Laboratory data

[experimental] AgNbO3 (perovskite): band gap = 2.8 eV
[experimental] Cs2BiAgCl6 (double perovskite): band gap = 2.8 eV
[experimental] CuFeS2 (I-42d, chalcopyrite): band gap = 0.7 eV
[experimental] Cd0.3Hg0.7Te: band gap = 0.3 eV
[experimental] In2Se3 (α): band gap = 1.4 eV
[experimental] CuNbO3 (approximate value): band gap = 2.0 eV
[experimental] CdTe (F-43m, zincblende): band gap = 1.6 eV
[experimental] GeS (Pnma, orthorhombic): band gap = 1.6 eV
[experimental] ZnO (P63mc, wurtzite, direct, 300 K): band gap = 3.4 eV
[experimental] SnS (indirect, infrared transmission, 300 K): band gap = 1.1 eV
[experimental] BN (hexagonal, direct): band gap = 5.8 eV
[experimental] SiC (P63mc, 4H, 4.2 K): band gap = 3.3 eV
[experimental] ZnS (F-43m, sphalerite, approximate): band gap = 3.7 eV
[experimental] SiC (P63mc, 6H, indirect, exciton energy gap, free-exciton binding energy not added, low temperature, optical absorption and luminescence): band gap = 3.0 eV
[experimental] GeS: band gap = 1.6 eV
[experimental] AlN (hexagonal (C6v), direct): band gap = 6.3 eV